## AlP (300 K)
Experimental results
band gap: 2.41 eV

## Si (700 K)
Experimental results
band gap: 0.97 eV

## Si (pure, rounded value)
Experimental results
band gap: 1.1 eV

## LaBr3 (P63/m, hexagonal, Ce-doped)
Experimental results
band gap: 5.6 eV